composition & method & refractive index \\
\hline
NH4ClO4 (at 589 nm, solid, greatest principal value, 298 K) & experiment & 1.5 \\
Au (film, at 4000 nm) & experiment & 1.5 \\
CaF2 (at 589 nm, fluorite) & experiment & 1.4 \\
Al (film, at 400 nm, evaporated in ultrahigh vacuum, unoxidized, composite data, 298 K) & experiment & 0.49 \\
CaF2 (polycrystal, pressed infrared optical material) & experiment & 1.3 \\
H4(NH4)2Fe2(PO4)4(H2O)1 (at 589 nm, least principal value) & experiment & 1.7 \\
Mg0.74Fe0.26SiO3 (at 589 nm, orthopyroxene (hypersthene), least principal value) & experiment & 1.7 \\
KLa(SO4)2(H2O) (P21/c, at 488 nm, greatest principal value, 298 K) & experiment & 1.6 \\
ZnS (at 450 nm, cubic, -43m) & experiment & 2.5 \\
KFe3(SO4)2(OH)6 (at 589 nm, jarosite, greatest principal value) & experiment & 1.8 \\
Ca3Be2Si3O10(OH)2 (at 589 nm, aminoffite, along c) & experiment & 1.6 \\
Al0.1Ga0.9N (P63mc, film, at 400 nm, wurtzite, in the basal plane) & experiment & 2.5 \\
(NH4)2Mn(SO4)2(H2O)6 (at 589 nm, monoclinic, least principal value) & experiment & 1.5 \\
ZnSe (film, at 550 nm) & experiment & 2.5 \\
ZnSe (at 11000 nm) & experiment & 2.4 \\
C0.96H0.04 (amorphous, film, at 2000 nm, a-C:H, 75% sp3) & experiment & 2.1 \\
CuAl6(PO4)4(OH)8(H2O)5 (at 589 nm, turquoise, greatest principal value) & experiment & 1.6 \\
RbF (at 2000 nm) & experiment & 1.4 \\
Pb5(VO4)3Cl (vanadinite, red light, along c) & experiment & 2.3 \\
Mg7(SiO4)2(OH)6 (P63, at 589 nm, phase A, middle principal value) & experiment & 1.6 \\
Al2O3 (R-3c, at 775 nm, sapphire) & experiment & 1.8 \\
Al2.25Si0.75O4.875 (at 589 nm, mullite (3:2), greatest principal value) & experiment & 1.7 \\
Na2AlSi3O8(OH) (P-1, at 589 nm, ussingite, least principal value) & experiment & 1.5 \\
K2ThF6 (at 589 nm, least principal value) & experiment & 1.5 \\